{"formula": "AlSb (indirect, 0 K)", "source": "measured", "band gap [eV]": 1.7}
{"formula": "Al2O3 (R-3c, trigonal, direct)", "source": "measured", "band gap [eV]": 8.3}
{"formula": "GaP (F-43m, zincblende, indirect, 0 K)", "source": "measured", "band gap [eV]": 2.4}
{"formula": "CdSnAs2 (I-42d, chalcopyrite)", "source": "measured", "band gap [eV]": 0.3}
{"formula": "CsHgSbSe3 (orthorhombic)", "source": "measured", "band gap [eV]": 1.6}
{"formula": "Bi2S3 (orthorhombic)", "source": "measured", "band gap [eV]": 1.3}
{"formula": "C (diamond, indirect, 300 K)", "source": "measured", "band gap [eV]": 5.3}
{"formula": "Ga0.5In0.5P (film, direct, lattice-matched to GaAs, 298 K)", "source": "measured", "band gap [eV]": 1.9}